Values from experiment

compound	standard entropy (measured) [J/(mol K)]
U (Cmcm, α, 298.15 K)	50.2
Be (hcp, 298 K)	9.5
SiO2 (quartz, 298 K)	41.46
NiTi (298 K)	53.14